As measured, InSb (intrinsic, 298 K) is found to have an electron mobility of 77000 cm²/(V s).
CdS (4.1e+17 carriers per cm³, n-type, compensated, Hall, 300 K) was studied experimentally, and its electron mobility equals 270 cm²/(V s).
CdSb (lightly doped, 300 K) was studied experimentally, and its electron mobility equals 300 cm²/(V s).
CdSnAs2 (I-42d, chalcopyrite, 300 K) was studied experimentally, and its electron mobility equals 11000 cm²/(V s).
As measured, GaAs (film, undoped, residual n-type, 12 um thick LP-MOCVD layer, Hall, 300 K) is found to have an electron mobility of 9000 cm²/(V s).
Si0.91Ge0.09 (film, n-type, donors 8.14e17 cm-3, strained on Si, MBE, in-plane, 295 K) was studied experimentally, and its electron mobility equals 173 cm²/(V s).
SiC (P63mc, 4H, n-type, N-doped 6e16 cm-3, 298 K) was studied experimentally, and its electron mobility equals 700 cm²/(V s).
As measured, CdTe (cubic, n-type, maximum, impurity scattering below 170 K, Hall, 170 K) is found to have an electron mobility of 1200 cm²/(V s).
As measured, SiC (4H, Hall, 500 K) is found to have an electron mobility of 200 cm²/(V s).
GaN (film, n-type HVPE layer, doping in low 10^15 cm-3 range) was studied experimentally, and its electron mobility equals 1470 cm²/(V s).
SiC (P63mc, 1e+14 carriers per cm³, 4H, n-type, high-purity epitaxial layer, 298 K) was studied experimentally, and its electron mobility equals 981 cm²/(V s).
GaAs (n-type, donors 2e14 and acceptors 4e13 cm-3, 77 K) was studied experimentally, and its electron mobility equals 153000 cm²/(V s).
InP (Fe-doped, 300 K) was studied experimentally, and its electron mobility equals 4600 cm²/(V s).
As measured, ZnS (sphalerite, 298 K) is found to have an electron mobility of 180 cm²/(V s).
As measured, GaP (film, 2.9e+15 carriers per cm³, n-type, LPE layer grown with excess Ga2O3 (O-doped), Hall, 300 K) is found to have an electron mobility of 90 cm²/(V s).
As measured, PbTe (Fm-3m, rock salt, 298 K) is found to have an electron mobility of 1800 cm²/(V s).